Laboratory data

- Hg3(CO3)(OH)(H2O)2 (clearcreekite): monoclinic angle β (lab-measured) 105.53 °
- Sm4Al2O9: monoclinic angle β (lab-measured) 108.5 °
- Cs2Zn(H2O)6(SO4)2: monoclinic angle β (lab-measured) 106.94 °
- NdPO4 (monazite): monoclinic angle β (lab-measured) 103.68 °
- FeP4 (monoclinic, 298 K): monoclinic angle β (lab-measured) 101.48 °
- Gd(OH)2Cl (1s monoclinic): monoclinic angle β (lab-measured) 111 °
- YSiO2N (H'-phase, α-wollastonite type, monoclinic (pseudo-hexagonal)): monoclinic angle β (lab-measured) 90.76 °
- FeSO4(H2O)4 (rozenite): monoclinic angle β (lab-measured) 90.26 °